The gap is 0 eV for LuCo₃B₂ and 0 eV for LuNiAl.